For Ce₂SiS₅, the bandgap is 2.34 eV.

For CeAl₃, the bandgap is zero.